BaSi2 (Eg = 1.3 eV) is a semiconductor.

Ba8Sn4S15 (Eg = 2.31 eV) is a semiconductor.